## Fe2SiO4 (fayalite, Pbnm setting)
Experimental results
unit cell: a = 4.818 Å, b = 10.471 Å, c = 6.086 Å

## Cu2.67Ba6Bi0.35Sn4S16 (cubic)
Experimental results
unit cell: a = 14.566 Å

## NiMgSb (fluorite-derived cubic)
Experimental results
unit cell: a = 6.048 Å

## B5P3Se3 (F-43m, zinc blende, 1:1 solid solution of B3P3 and B2Se3)
Experimental results
unit cell: a = 4.57 Å

## LaSrCrO4 (I4/mmm, K2NiF4 type)
Experimental results
unit cell: a = 3.85 Å, c = 12.5 Å

## Mn3P (I-4, Cr3P type)
Experimental results
unit cell: a = 9.16 Å, c = 4.59 Å

## Mg(ClO4)2(H2O)6 (P6/mmm)
Experimental results
unit cell: a = 15.606 Å, c = 5.279 Å

## (NH4)3CrF6 (J2_1 or related type)
Experimental results
unit cell: a = 9.03 Å